{"formula": "SrTiO3 (Pm-3m, cubic perovskite, 298 K)", "source": "experimental", "volume thermal expansion coefficient [10⁻⁶/K]": 30}
{"formula": "Pb0.8La0.2TiO3 (powder, tetragonal perovskite, mean, approximate composition, 298 to 403 K)", "source": "experimental", "volume thermal expansion coefficient [10⁻⁶/K]": -1.1}
{"formula": "MgF2", "source": "experimental", "volume thermal expansion coefficient [10⁻⁶/K]": 38}
{"formula": "MgAl2O4 (spinel, 298 K)", "source": "experimental", "volume thermal expansion coefficient [10⁻⁶/K]": 19}
{"formula": "Mg3Si4O10(OH)2 (talc, 298 K)", "source": "experimental", "volume thermal expansion coefficient [10⁻⁶/K]": 29}
{"formula": "KAlSi3O8 (K-feldspar, unit-cell expansion, mean over range, 297 to 1073 K)", "source": "experimental", "volume thermal expansion coefficient [10⁻⁶/K]": 23}
{"formula": "K2CrO4 (mean over range, 273 to 373 K)", "source": "experimental", "volume thermal expansion coefficient [10⁻⁶/K]": 113}
{"formula": "ZrMo2O8 (trigonal, 473 to 973 K)", "source": "experimental", "volume thermal expansion coefficient [10⁻⁶/K]": 30}